Values from experiment

Experiments find that Cd (hcp) has a melting point of 594.26 K. Experiments find that SrSi2 (P4332, SrSi2 type) has a melting point of 1393 K. Experiment gives BiSbTe3 (PbI2-doped) a melting point of 875 K. Experiment gives BrF5 (solid) a melting point of 210 K.